Values from experiment

NaFe3(SO4)2(OH)6 (at 589 nm, natrojarosite, in the basal plane) | measured | refractive index 1.832
TlBr0.457I0.543 (at 690.7 nm, 298 K) | measured | refractive index 2.5347
SnO2 (P42/mnm, at 585.1 nm, cassiterite, in the basal plane) | measured | refractive index 2.006
KAlSi3O8 (at 643 nm, sanidine, greatest principal value) | measured | refractive index 1.523